{"formula": "CeS2 (cubic)", "source": "lab-measured", "density [g/cm³]": 4.9}
{"formula": "CrO2 (P42/mnm, rutile)", "source": "lab-measured", "density [g/cm³]": 4.83}
{"formula": "K2Mg2V10O28(H2O)16 (P-1, hummerite, calculated from unit cell)", "source": "lab-measured", "density [g/cm³]": 2.53}
{"formula": "Na2MnGe2Se6 (tetragonal, X-ray density, 153 K)", "source": "lab-measured", "density [g/cm³]": 4.15}
{"formula": "SiC (α, whisker)", "source": "lab-measured", "density [g/cm³]": 3.18}
{"formula": "YPO4(H2O)2 (weinschenkite)", "source": "lab-measured", "density [g/cm³]": 3.17}
{"formula": "Co (hexagonal, 298 K)", "source": "lab-measured", "density [g/cm³]": 8.86}
{"formula": "LiNbO3", "source": "lab-measured", "density [g/cm³]": 4.647}